Experimental results

| compound | density [g/cm³], lab-measured |
|---|---|
| PbTiO3 (tetragonal, calculated from crystal structure) | 7.9 |
| Cu (given as specific gravity) | 8.9 |
| Al2O3 (polycrystal, theoretical density, 298 K) | 4 |
| (NH4)4CdCl6 (R-3m, trigonal) | 1.9 |
| CaSi2 (298 K) | 2.5 |
| ZrB2 (P6/mmm, AlB2 type) | 6.1 |
| Bi | 9.8 |
| Ge4Bi2Te7 (cubic, metastable, calculated from X-ray cell) | 6.8 |
| CdMoTeO6 (tetragonal, calculated from X-ray cell) | 5.7 |
| K3Fe(CN)6 (monoclinic) | 1.8 |
| Fe2SiO4 (fayalite, given as specific gravity) | 4.4 |
| EuSi | 5.7 |
| Ag2O (cubic, 298 K) | 7.2 |
| Pm2O3 (P-3m1, A-form (hexagonal)) | 7.5 |
| Na2S2O8 (298 K) | 2.4 |
| TaC (NaCl type) | 14 |